As measured, CdF2 (vacancy mechanism, for F, 543 to 913 K) is found to have an activation energy of diffusion of 0.39 eV.
Si (intrinsic diffusion, for B) was studied experimentally, and its activation energy of diffusion equals 3.5 eV.
As measured, Fe3O4 (Fd-3m, spinel, 55Fe tracer, for Fe) is found to have an activation energy of diffusion of 2.4 eV.
As measured, SiO2 (polycrystal, P powder source, sealed tube, oxide crystallized, for P, 1043 to 1368 K) is found to have an activation energy of diffusion of 1.7 eV.
Cr (Im-3m, bcc, for Cr) was studied experimentally, and its activation energy of diffusion equals 4.6 eV.
As measured, NaCl (low-temperature extrinsic region, divalent impurities, for Na) is found to have an activation energy of diffusion of 0.77 eV.
As measured, Si (for C, 1343 to 1673 K) is found to have an activation energy of diffusion of 2.9 eV.
As measured, PbSe (1e+18 carriers per cm³, for In) is found to have an activation energy of diffusion of 1.4 eV.